Measured properties

Experiments find that V (bcc) has a heat capacity of 25 J/(mol K).
Experiment gives Ho a heat capacity of 28 J/(mol K).
Experiment gives W (273 K) a heat capacity of 25 J/(mol K).
Experiments find that CsF (Fm-3m, B1, 298 K) has a heat capacity of 51 J/(mol K).
Experiment gives BaF2 (300.7 K) a heat capacity of 71 J/(mol K).
Experiments find that TaC0.88 (Fm-3m, B1, disordered carbon vacancies, 300 K) has a heat capacity of 36 J/(mol K).
Experiment gives Be3Al2Si6O18 (beryl, 298.15 K) a heat capacity of 418 J/(mol K).
Experiment gives Bi (mean over 0 to 100 C, 273 to 373 K) a heat capacity of 25 J/(mol K).
Experiment gives TiC (298.15 K) a heat capacity of 34 J/(mol K).